Reported measurements

In the laboratory, Sc (I) shows a melting point of 1812 K.

According to lab measurements, Sn (ITS-90 fixed point) has a melting point of 505.08 K.